Al2Cu is metallic, so its band gap is 0 eV.

CuAl0.5Ga0.5Se2 has a 2.21 eV band gap.

Pd2HfAl is a metallic conductor, and has no band gap.

Cerium dialuminide (CeAl2) is a metal ($E_g$ = 0 eV).

V3Al is a metallic conductor, and has no band gap.

MnAl3 is a metallic conductor, and has no band gap.